## Ti (alpha, for C, 873 to 1073 K)
Experimental results
diffusion prefactor D0: 0.00079 cm²/s

## Fe (Im-3m, polycrystal, α, ferromagnetic, for Ag, 973 to 1033 K)
Experimental results
diffusion prefactor D0: 230 cm²/s

## Fe (α, chemical diffusion, 0.7-3.0 at.% Ti, for Ti, 1348 to 1498 K)
Experimental results
diffusion prefactor D0: 3.1 cm²/s

## Pr (for Zn, 880 to 1040 K)
Experimental results
diffusion prefactor D0: 0.18 cm²/s

## SiO2 (amorphous, film, ion implanted, N2 ambient, for As)
Experimental results
diffusion prefactor D0: 67 cm²/s

## Fe (γ, for Cr)
Experimental results
diffusion prefactor D0: 1.1 cm²/s

## Si (for Fe, 303 to 1523 K)
Experimental results
diffusion prefactor D0: 0.0013 cm²/s

## Ag (for Sn, 893 to 1073 K)
Experimental results
diffusion prefactor D0: 0.17 cm²/s

## Si (interstitial Fe+, intrinsic Si, for Fe, 303 to 673 K)
Experimental results
diffusion prefactor D0: 0.0014 cm²/s

## Ge (for Sb, 923 to 1123 K)
Experimental results
diffusion prefactor D0: 21 cm²/s

## Pr (polycrystal, β, for Ho, 1085 to 1180 K)
Experimental results
diffusion prefactor D0: 0.0095 cm²/s

## InAs (for Zn, 900 to 1200 K)
Experimental results
diffusion prefactor D0: 0.0037 cm²/s

## GaAs (for Ag)
Experimental results
diffusion prefactor D0: 0.0004 cm²/s

## Fe0.361Ni0.639 (for Fe, 1173 to 1473 K)
Experimental results
diffusion prefactor D0: 1 cm²/s

## Ti (P63/mmc, alpha, for H, 773 to 1097 K)
Experimental results
diffusion prefactor D0: 0.018 cm²/s

## Fe (polycrystal, γ, for U, 1223 to 1348 K)
Experimental results
diffusion prefactor D0: 7e-05 cm²/s

## Ni (bulk diffusion, for C)
Experimental results
diffusion prefactor D0: 0.067 cm²/s

## Fe (polycrystal, α, paramagnetic, for Fe, 1067 to 1169 K)
Experimental results
diffusion prefactor D0: 121 cm²/s

## Ag0.72Cd0.28 (tracer diffusion in homogeneous alloy; percentages taken as atomic, for Ag, 778 to 1013 K)
Experimental results
diffusion prefactor D0: 0.16 cm²/s

## Pd (Fm-3m, fcc, dilute tritium, for T)
Experimental results
diffusion prefactor D0: 0.00075 cm²/s

## Cu (for Au, 979 to 1283 K)
Experimental results
diffusion prefactor D0: 0.15 cm²/s

## K0.93Na0.07AlSi3O8 (alkali feldspar, in air, for Sr, along perpendicular to [001])
Experimental results
diffusion prefactor D0: 0.006 cm²/s

## Mo (Im-3m, bcc, high-temperature term of two-exponential fit, for Mo)
Experimental results
diffusion prefactor D0: 139 cm²/s

## Fe (Im-3m, bcc, for Fe)
Experimental results
diffusion prefactor D0: 4.1 cm²/s

## Fe (Im-3m, polycrystal, α, for Cr, 1048 to 1148 K)
Experimental results
diffusion prefactor D0: 2.5 cm²/s

## Si (Ga2O3 source, for Ga, 1378 to 1633 K)
Experimental results
diffusion prefactor D0: 3.6 cm²/s

## Ag (for Au)
Experimental results
diffusion prefactor D0: 0.85 cm²/s

## NaI (for Tl, 716 to 893 K)
Experimental results
diffusion prefactor D0: 100 cm²/s

## Cr0.0947Fe0.9053 (polycrystal, fcc, for Ni)
Experimental results
diffusion prefactor D0: 0.12 cm²/s

## Si (substitutional diffusion, intrinsic, for P)
Experimental results
diffusion prefactor D0: 3.9 cm²/s

## NiO (for Ni, 1273 to 1743 K)
Experimental results
diffusion prefactor D0: 0.0018 cm²/s

## Ti0.951Co0.049 (for Ti)
Experimental results
diffusion prefactor D0: 0.014 cm²/s